Measured properties

Ti4O7 (metallic state, Hall, 290 K) by measurement -> electron mobility 1 cm²/(V s)
PbTe (2.7e+17 carriers per cm³, n-type, Ag-doped, Hall, 77 K) by measurement -> electron mobility 8000 cm²/(V s)
Ce0.075Co4Sb12 (1.4e+20 carriers per cm³, filled skutterudite, n-type, Ce-filled, Hall, 298 K) by measurement -> electron mobility 41 cm²/(V s)
AlSb (purest material available, drift, 300 K) by measurement -> electron mobility 200 cm²/(V s)